Reported measurements

compound & method & refractive index \\
\hline
CdSe (at 800 nm, hexagonal, point group 6mm, along c) & experiment & 2.6607 \\
Ca2.36Na0.82K0.33Al5.58Si12.35O36(H2O)16.14 (levyne, along c) & experiment & 1.487 \\
MgF2 (film, within transparency range) & experiment & 1.38 \\
LiIO3 (at 457.9 nm, in the basal plane, 298 K) & experiment & 1.9186 \\
AgF (Fm-3m, film, rock-salt, high-frequency value) & experiment & 1.73 \\
KNbO3 (at 1064.2 nm, point group mm2, middle principal value) & experiment & 2.22 \\
K2PbCu4O2(SO4)4 (P21/c, at 589 nm, eleomelanite, natural crystal with minor Ca, greatest principal value) & experiment & 1.734 \\
CdTe (ceramic, at 3000 nm, hot pressed) & experiment & 2.695 \\
Tl0.8K0.2Fe3(SO4)2(OH)6 (at 589 nm, dorallcharite, in the basal plane) & experiment & 1.822 \\
Cu (at 729 nm) & experiment & 0.22 \\
LiYF4 (at 1064 nm, Nd-doped laser crystal, in the basal plane) & experiment & 1.448 \\
Ca12Al14O33 (at 589 nm) & experiment & 1.608 \\